Experimental results

| composition | heat capacity [J/(mol K)], measured |
|---|---|
| Ni (Fm-3m, A1) | 26 |
| Ag (mean over the range, 273 to 373 K) | 26 |